Reported measurements

Measurements on CdS (film, evaporated film, blocking contact, with Te) yield a Schottky barrier for electrons of 1.1 eV.
Measurements on SiO2 (amorphous, film, with Ni) yield a Schottky barrier for electrons of 3.6 eV.
Measurements on GaAs (n-type FET channel, I-V fit with barrier replaced by V_B/n, ideality factor 1.125, with Al, 300 K) yield a Schottky barrier for electrons of 0.8 eV.
Measurements on Si ((100) face, 15 s wet etched, effective barrier, ideality factor 1.6, with Au, 298 K) yield a Schottky barrier for electrons of 0.76 eV.
By experiment, one obtains for GaAs (n-type, ideality factor 1.08, with W, 300 K) a Schottky barrier for electrons of 0.73 eV.
By experiment, one obtains for GaAs (n-type, electrodeposited Pt, annealed at 300 C, 5 um diode, with Pt, 298 K) a Schottky barrier for electrons of 0.94 eV.
By experiment, one obtains for GaP (on one {111} polar face, (111) or (-1-1-1) not identified; ion-pumped evaporation, with Pt) a Schottky barrier for electrons of 1.4 eV.
Measurements on Si (n-type, highest reported value, with HfSi2) yield a Schottky barrier for electrons of 0.53 eV.
Measurements on GaAs ((100) face, n-type, with Pb) yield a Schottky barrier for electrons of 0.8 eV.
Measurements on SiC (P63mc, (000-1) face, 6H, n-type, C face, with Pd, 300 K) yield a Schottky barrier for electrons of 1.6 eV.
Measurements on ZnO (MSM photodetector contact, with Pd) yield a Schottky barrier for electrons of 0.7 eV.
Measurements on CdS (vacuum-cleaved surface, with Au, 298 K) yield a Schottky barrier for electrons of 0.78 eV.